Table 2. Band gap of some solids
Material	E_g (eV)
nickel trialuminide	0
nickel monoaluminide (NiAl)	0